Reported measurements

| compound | density [g/cm³], experimental |
|---|---|
| Lu3Al5O12 (garnet, Ce-doped) | 6.7 |
| TiB2 (ceramic, average over several tests) | 4.5 |
| CrBr2 | 4.4 |
| Yb2Ni17 (from lattice constants) | 9.4 |
| CdMoTeO6 (orthorhombic, directly measured density) | 5.5 |
| NH4MgPO4(H2O)6 (struvite, calculated crystallographic density) | 1.7 |
| LaC2 (tetragonal) | 5.2 |
| C (Fd-3m, diamond, specific gravity) | 3.5 |
| Sc2Si2O7 | 3.4 |
| NbP2 | 5.4 |
| KCN | 1.6 |
| Fe(NH4)(SO4)2(H2O)12 (298 K) | 1.7 |
| CaMnMg2(H2O)8Fe2(OH)2(PO4)4 (P2/c, jahnsite) | 2.7 |
| Ca0.1Sr0.2Ba0.7Fe11.9La0.1O19 (P63/mmc, ceramic, magnetoplumbite) | 5.3 |
| MgAl2O4 (ceramic, spinel, approximate, sintered and HIPed to full density) | 3.6 |
| Nd2PbSe4 (α, cubic, experimental) | 7.6 |
| Al6(PO4)5(OH)3(H2O)23 (vashegyite, calculated from cell) | 2 |
| Al5.1Li3Cu (icosahedral quasicrystal) | 2.5 |
| Np (α, orthorhombic, 293 K) | 20 |
| CdLu2Se4 (Fd-3m, spinel) | 6.7 |
| Co3(AsO4)2(H2O)8 (erythrite) | 3.1 |
| BeMg3Al8O16 (taaffeite, natural red gem, Cr-bearing, specific gravity) | 3.6 |
| Li2In2GeS6 (monoclinic, calculated from X-ray cell) | 3.4 |
| CaTh(PO4)2 (brabantite) | 5.3 |